## Cs2WBr6 (for W, 298 K)
Measured results
effective paramagnetic moment: 1.72 μB

## Al11Mn4 (δ, for Mn)
Measured results
effective paramagnetic moment: 0.63 μB

## EuTiO3 (perovskite, for Eu)
Measured results
effective paramagnetic moment: 7.3 μB

## Rb2MoBr6 (for Mo, 298 K)
Measured results
effective paramagnetic moment: 2.18 μB

## BaMnF6 (BaGeF6 type, for Mn)
Measured results
effective paramagnetic moment: 3.8 μB

## YMn6Sn6 (for Mn)
Measured results
effective paramagnetic moment: 3.61 μB

## K2MnCl6 (Fm-3m, K2PtCl6 type, for Mn)
Measured results
effective paramagnetic moment: 3.9 μB

## FeSO4(H2O)7 (for Fe)
Measured results
effective paramagnetic moment: 5.2 μB

## Gd2(SO4)3(H2O)8 (from room-temperature susceptibility, Curie law without Weiss constant, for Gd, 298 K)
Measured results
effective paramagnetic moment: 8.2 μB

## KO2 (IV, per O2- molecular ion, fit below 80 K, for O)
Measured results
effective paramagnetic moment: 1.76 μB

## Fe2(SO4)3 (for Fe)
Measured results
effective paramagnetic moment: 5.86 μB

## Er5Si4 (for Er)
Measured results
effective paramagnetic moment: 9.9 μB